Reported measurements

In the laboratory, NdOBr (P4/nmm, PbFCl type) shows a unit cell of c = 7.619 Å. In the laboratory, Cs2Sn2Se5 (monoclinic) shows a unit cell of a = 7.717 Å, b = 12.021 Å, c = 27.366 Å.